Measured properties

Experiments find that Eu3TaO7 has a Young's modulus of 245 GPa.

Experiments find that SiC (film, mixed 3C and 4H, pulsed laser deposited on Si(100)) has a Young's modulus of 300 GPa.

Experiments find that Ir (polycrystal, annealed) has a Young's modulus of 517 GPa.

Experiment gives Sb (R-3m, A7) a Young's modulus of 54.7 GPa.

Experiments find that In (low reliability, 293 K) has a Young's modulus of 10.4 GPa.

Experiments find that TiB2 (1363 K) has a Young's modulus of 414 GPa.

Experiments find that MgAl2O4 (Fd-3m, ceramic, spinel) has a Young's modulus of 280 GPa.

Experiment gives Cu (fcc) a Young's modulus of 129.8 GPa.